- H3PO4: melting point (measured) 316 K
- CrB2 (hexagonal): melting point (measured) 2373 K
- Ta (cubic): melting point (measured) 3283 K
- NaOH (β): melting point (measured) 592.3 K
- RbO2: melting point (measured) 685.15 K
- NbI4: melting point (measured) 776.15 K
- AlP: melting point (measured) 2823 K
- La0.18Y1.82O3 (approximate): melting point (measured) 2670 K
- F2 (solid, at 1 atm): melting point (measured) 53.53 K
- Hf (commercially pure, 0.2-3% Zr): melting point (measured) 2504 K
- Bi2O3 (cubic): melting point (measured) 1097 K
- Mo (99.9% pure, wrought): melting point (measured) 2883 K